Values from experiment

KH2PO4 was studied experimentally, and its piezoelectric coefficient d36 equals -20.9 pC/N.
NH4H2PO4 (paraelectric) was studied experimentally, and its piezoelectric coefficient d36 equals 49.4 pC/N.
As measured, KH2PO4 (tetragonal) is found to have a piezoelectric coefficient d36 of 22.4 pC/N.
As measured, Li2SO4(H2O) (monoclinic, unique axis taken as z, 293 K) is found to have a piezoelectric coefficient d36 of 6.6 pC/N.
As measured, KH2AsO4 (353 K) is found to have a piezoelectric coefficient d36 of 17 pC/N.
As measured, NH4H2PO4 is found to have a piezoelectric coefficient d36 of 48.31 pC/N.
As measured, KH2PO4 (tetragonal, 298 K) is found to have a piezoelectric coefficient d36 of 23.2 pC/N.
NH4H2PO4 was studied experimentally, and its piezoelectric coefficient d36 equals 51.7 pC/N.